Measured properties

[experimental] CaCl2(H2O): heat of fusion = 17 kJ/mol
[experimental] AlCl3 (CrCl3 type): heat of fusion = 36 kJ/mol
[experimental] NaCl (cubic): heat of fusion = 29 kJ/mol
[experimental] P4S3: heat of fusion = 3.7 kJ/mol
[experimental] CaFe2O4: heat of fusion = 108 kJ/mol
[experimental] Au (cubic): heat of fusion = 12 kJ/mol
[experimental] As2Te3: heat of fusion = 46 kJ/mol
[experimental] Xe (Fm-3m, fcc): heat of fusion = 2.3 kJ/mol
[experimental] HF (solid): heat of fusion = 4.6 kJ/mol
[experimental] Cs: heat of fusion = 2.1 kJ/mol
[experimental] Na2CO3: heat of fusion = 31 kJ/mol
[experimental] Mg3(PO4)2: heat of fusion = 121 kJ/mol